TiO2 (P42/mnm, ceramic, rutile, slightly oxygen-deficient, diffuse reflectance Tauc plot) | lab-measured | optical gap 2.92 eV
AlN (direct, ordinary ray, in the basal plane, 300 K) | lab-measured | optical gap 5.88 eV